Laboratory data

As measured, Ti (Im-3m, β, for Mo, 1673 to 1923 K) is found to have an activation energy of diffusion of 47 kcal/mol.

Ge (for Sb, 1073 to 1173 K) was studied experimentally, and its activation energy of diffusion equals 52 kcal/mol.

Pd (for H, 473 to 973 K) was studied experimentally, and its activation energy of diffusion equals 5.62 kcal/mol.

Mo (for K, 1073 to 1373 K) was studied experimentally, and its activation energy of diffusion equals 25.04 kcal/mol.

As measured, Ni0.908W0.092 (for W, 1373 to 1568 K) is found to have an activation energy of diffusion of 74.5 kcal/mol.

As measured, Cu (self-diffusion, average of experimental values, for Cu) is found to have an activation energy of diffusion of 47 kcal/mol.

As measured, Nb0.1Ti0.9 (polycrystal, for Nb, 1123 to 1573 K) is found to have an activation energy of diffusion of 36.1 kcal/mol.

Ag0.589Mg0.411 (Pm-3m, B2, for Ag, 773 to 973 K) was studied experimentally, and its activation energy of diffusion equals 33.2 kcal/mol.

Tl (Im-3m, bcc, for Au) was studied experimentally, and its activation energy of diffusion equals 6 kcal/mol.

As measured, SiO2 (amorphous, film, silica glass, for Ar, 917 to 1178 K) is found to have an activation energy of diffusion of 28.7 kcal/mol.

As measured, Fe (Fm-3m, γ, for C, 1173 to 1333 K) is found to have an activation energy of diffusion of 32.4 kcal/mol.

As measured, Cu (approximate value, self-diffusion, for Cu) is found to have an activation energy of diffusion of 46 kcal/mol.

As measured, Mo0.75W0.25 (for W, 1773 to 2473 K) is found to have an activation energy of diffusion of 77 kcal/mol.

As measured, Ni0.931Mo0.069 (for Ni) is found to have an activation energy of diffusion of 69 kcal/mol.

Ti (polycrystal, β, second of two Arrhenius terms, for Nb, 1273 to 1873 K) was studied experimentally, and its activation energy of diffusion equals 73 kcal/mol.

As measured, In (for Ag, along a, 293 to 423 K) is found to have an activation energy of diffusion of 12.8 kcal/mol.

As measured, Cu (interdiffusion, zero Ti limit, for Ti, 973 to 1283 K) is found to have an activation energy of diffusion of 46.8 kcal/mol.

As measured, Zn (self-diffusion, for Zn, along c) is found to have an activation energy of diffusion of 20.4 kcal/mol.

As measured, Pb0.654Tl0.346 (polycrystal, for Tl, 479 to 596 K) is found to have an activation energy of diffusion of 23.12 kcal/mol.

As measured, Fe (Im-3m, α (bcc), dilute, alpha and delta ranges, for N) is found to have an activation energy of diffusion of 18.9 kcal/mol.

Au0.5Ni0.5 (polycrystal, for Au) was studied experimentally, and its activation energy of diffusion equals 43.4 kcal/mol.

Zn (for Au, along c, 588 to 688 K) was studied experimentally, and its activation energy of diffusion equals 29.73 kcal/mol.

As measured, Th (for H, 573 to 1173 K) is found to have an activation energy of diffusion of 9.75 kcal/mol.

Fe (α, for N, 1023 to 1146 K) was studied experimentally, and its activation energy of diffusion equals 18.9 kcal/mol.

As measured, Ni (polycrystal, for V, 1073 to 1573 K) is found to have an activation energy of diffusion of 66.5 kcal/mol.

Co0.726Ni0.274 (for Ni, 1436 to 1683 K) was studied experimentally, and its activation energy of diffusion equals 67.2 kcal/mol.

As measured, Fe0.9938Mo0.0062 (polycrystal, paramagnetic range, for Fe, 953 to 1173 K) is found to have an activation energy of diffusion of 61.4 kcal/mol.

KAlSi3O8 (microcline, for Sr, 1073 to 1143 K) was studied experimentally, and its activation energy of diffusion equals 38.6 kcal/mol.

Mo (polycrystal, for Co, 2173 to 2573 K) was studied experimentally, and its activation energy of diffusion equals 100 kcal/mol.

Nb0.1Ti0.9 (polycrystal, for U, 1173 to 1673 K) was studied experimentally, and its activation energy of diffusion equals 43.5 kcal/mol.

As measured, Cu0.92Si0.08 (for Si) is found to have an activation energy of diffusion of 53.8 kcal/mol.

Co0.7Ni0.3 (polycrystal, ferromagnetic region, for Co, 1045 to 1172 K) was studied experimentally, and its activation energy of diffusion equals 68.6 kcal/mol.